- Cu (conductivity, commercial purity, 298 K): resistivity (experimental) 1.7 μΩ cm
- Pt (2000 K): resistivity (experimental) 63 μΩ cm
- Cu (RRR 100, 94 K): resistivity (experimental) 0.33 μΩ cm
- Cu (673 K): resistivity (experimental) 4.4 μΩ cm
- Nb2Al (sigma): resistivity (experimental) 300 μΩ cm
- Ag (293 K): resistivity (experimental) 1.6 μΩ cm
- ZrB2: resistivity (experimental) 10 μΩ cm
- C (P63/mmc, graphite, in the basal plane): resistivity (experimental) 50 μΩ cm
- Pd0.503Ag0.497: resistivity (experimental) 31 μΩ cm
- Os (ideal, residual resistivity subtracted, 160 K): resistivity (experimental) 4.2 μΩ cm
- Cu (99.99% Cu, 293 K): resistivity (experimental) 1.7 μΩ cm
- Pt0.6969Ir0.3031 (298 K): resistivity (experimental) 33 μΩ cm
- Au0.911Pd0.089 (polycrystal, 400 K): resistivity (experimental) 6.2 μΩ cm
- Pb (film, electrodeposited from fluosilicic acid bath): resistivity (experimental) 20 μΩ cm
- Re (bulk): resistivity (experimental) 19 μΩ cm
- K (293 K): resistivity (experimental) 6.9 μΩ cm
- Fe0.512Ni0.488 (50 wt% Fe, 273 K): resistivity (experimental) 28 μΩ cm
- Na (250 K): resistivity (experimental) 3.9 μΩ cm
- Ir (near room temperature, 298 K): resistivity (experimental) 5.3 μΩ cm
- UIr3 (Pm-3m, polycrystal, AuCu3 type, residual resistivity subtracted, 300 K): resistivity (experimental) 34 μΩ cm
- Y (along a, 298 K): resistivity (experimental) 72 μΩ cm
- UBe13 (298 K): resistivity (experimental) 137 μΩ cm
- W0.951Re0.049 (powder-metallurgy alloy, composition converted from 5 wt% Re, 293 K): resistivity (experimental) 11 μΩ cm
- CoSi2 (film, formed by reacting metal on polysilicon): resistivity (experimental) 19 μΩ cm
- Fe50Ni50 (polycrystal): resistivity (experimental) 35 μΩ cm
- Cu (273.15 K): resistivity (experimental) 1.5 μΩ cm
- Cu0.256Au0.744 (alloy, composition converted from wt%, 300 K): resistivity (experimental) 11 μΩ cm
- Cu (1200 K): resistivity (experimental) 8.6 μΩ cm
- Ca24Al28O64 (C12A7 electride, approximate conductivity, fully electron-doped electride, 298 K): resistivity (experimental) 667 μΩ cm
- Al (purity above 99.5%, 293 K): resistivity (experimental) 2.7 μΩ cm
- Ti0.99593Mn0.00407 (P63/mmc, polycrystal, hcp, arc-melted, no heat treatment, 273 K): resistivity (experimental) 48 μΩ cm
- Fe80B20 (amorphous, metallic glass): resistivity (experimental) 122 μΩ cm